According to lab measurements, Cu3(CO3)2(OH)2 (azurite) has a monoclinic angle β of 92.5 °.
According to lab measurements, Bi2Se3 (polycrystal, monoclinic P2_1/m, metastable (quenched from 7.7 GPa)) has a monoclinic angle β of 115.09 °.
According to lab measurements, Al13Co4 (m-Al13Co4) has a monoclinic angle β of 108 °.
According to lab measurements, K2Ca5(SO4)6(H2O)1 (gorgeyite) has a monoclinic angle β of 113.2 °.
According to lab measurements, K0.92Na0.08AlSi3O8 (low-temperature monoclinic alkali feldspar, natural sample) has a monoclinic angle β of 116.06 °.
According to lab measurements, K0.10MoO2 (polycrystal, monoclinic MoO2 type, nominal K content, oxygen-deficient (delta unspecified)) has a monoclinic angle β of 120.93 °.
In the laboratory, PuBr3(H2O)6 (monoclinic) shows a monoclinic angle β of 92.97 °.
In the laboratory, KAl3Si3O10(OH)2 (muscovite 1M) shows a monoclinic angle β of 101.58 °.
According to lab measurements, CaCe(CO3)2F (synchysite-(Ce), monoclinic) has a monoclinic angle β of 102.7 °.
In the laboratory, LiCu2BP2O8(OH)2 (monoclinic) shows a monoclinic angle β of 91.019 °.
In the laboratory, Ba2CuF6 shows a monoclinic angle β of 90.98 °.
In the laboratory, BaFe2Si2O7 (andremeyerite) shows a monoclinic angle β of 118.3 °.
According to lab measurements, BaFe0.455Nb0.455Ti0.09O3 (ceramic, monoclinic, 298 K) has a monoclinic angle β of 90.17 °.
In the laboratory, CaSb4O4(SO4)2(OH)2(H2O)2 (peretaite) shows a monoclinic angle β of 95.98 °.
In the laboratory, Ag3Mn2Pb4Sb7As4S24 (oyonite) shows a monoclinic angle β of 90.471 °.
According to lab measurements, NaTh2(AsO4)3 (monoclinic) has a monoclinic angle β of 99.67 °.